[experimental] Ge (2.2e+15 carriers per cm³, converted to p-type by heat treatment, 1.40 ohm cm, Hall): hole mobility = 2000 cm²/(V s)
[experimental] GaAs (2.4e+16 carriers per cm³, p-type, neutron-transmutation doped, compensated, annealed 830 C, Hall, 298 K): hole mobility = 341 cm²/(V s)
[experimental] PbS (Fm-3m, NaCl type, 298 K): hole mobility = 390 cm²/(V s)
[experimental] Ge (Fd-3m, diamond, 300 K): hole mobility = 1500 cm²/(V s)
[experimental] Sb2Te3 (film, 2.2e+19 carriers per cm³, 121 nm thick film, 79.3 nm grains, Hall, 298 K): hole mobility = 305 cm²/(V s)
[experimental] Ge0.82Mn0.18Te (polycrystal, 2.8e+21 carriers per cm³, rhombohedral, 298 K): hole mobility = 4.69 cm²/(V s)
[experimental] GaAs (film, 1.2e+18 carriers per cm³, p-type, Mn-doped, MBE layer, highest reported, Hall, 300 K): hole mobility = 180 cm²/(V s)
[experimental] Ru2Si3 (orthorhombic, approximate, along [001], Hall, 300 K): hole mobility = 1 cm²/(V s)
[experimental] ZnS (high-purity, 300 K): hole mobility = 10 cm²/(V s)
[experimental] GaAs (p-type layer implanted with Ge and 67Ga, annealed, sheet carrier density about 8e12 per cm2, approximate value, Hall): hole mobility = 80 cm²/(V s)
[experimental] SiC (P63mc, film, 2e+15 carriers per cm³, 4H, p-type, Al-doped epilayer): hole mobility = 115 cm²/(V s)
[experimental] InAs (peak value, 70 K): hole mobility = 1200 cm²/(V s)
[experimental] ZnO (1e+17 carriers per cm³, p-type, Li-doped): hole mobility = 2.44 cm²/(V s)
[experimental] GeTe (R3m, 7e+20 carriers per cm³, rhombohedral, 300 K): hole mobility = 70 cm²/(V s)
[experimental] GeFe2O4 (Fd-3m, spinel, p-type, temperature-independent, paramagnetic state, Hall, 200 to 320 K): hole mobility = 2 cm²/(V s)
[experimental] Ge2Sb2Te5 (film, 1e+20 carriers per cm³, hexagonal, approximate, 300 K): hole mobility = 30 cm²/(V s)
[experimental] FeSi2 (film, β, epitaxial film, Hall, 300 K): hole mobility = 104 cm²/(V s)
[experimental] Cu2ZnSnS4 (film, 7e+16 carriers per cm³, p-type, polycrystalline film, Hall, 298 K): hole mobility = 2.63 cm²/(V s)
[experimental] Hg0.79Cd0.21Te (4e+16 carriers per cm³, p-type, As doped, bulk, annealed 320 C 8 min, Hall, 77 K): hole mobility = 200 cm²/(V s)
[experimental] PbS (highest reported, 300 K): hole mobility = 700 cm²/(V s)
[experimental] Si (p-type, acceptors 2.5e16 cm-3, relaxed, drift, 300 K): hole mobility = 406 cm²/(V s)
[experimental] InAs (drift, 300 K): hole mobility = 460 cm²/(V s)
[experimental] AlSb (F-43m, 1e+16 carriers per cm³, zincblende, p-type, annealed, 300 K): hole mobility = 300 cm²/(V s)
[experimental] InSb (from power-law fit to measurements, Hall, 300 K): hole mobility = 850 cm²/(V s)
[experimental] PbSe (approximate, 298 K): hole mobility = 700 cm²/(V s)
[experimental] GaN (F-43m, film, zincblende, nominally undoped, p-type, Hall, 120 K): hole mobility = 1250 cm²/(V s)
[experimental] ZnSnAs2 (I-42d, 2e+18 carriers per cm³, chalcopyrite, approximate, extrinsic conduction region, Hall): hole mobility = 90 cm²/(V s)
[experimental] CdS (P63mc, wurtzite): hole mobility = 15 cm²/(V s)
[experimental] Ge (p-type, Ga-doped, 297 K Hall coefficient 410 cm3/C, Hall, 77 K): hole mobility = 7640 cm²/(V s)
[experimental] ZnO (film, 3.8e+19 carriers per cm³, Ga-N co-doped p-type, spray pyrolysis film, Hall): hole mobility = 4.34 cm²/(V s)
[experimental] Si (Fd-3m, diamond, varies with doping density, 300 K): hole mobility = 420 cm²/(V s)
[experimental] CdTe (film, 2.8e+18 carriers per cm³, p-type, Sb-doped, epitaxial, Hall, 300 K): hole mobility = 81 cm²/(V s)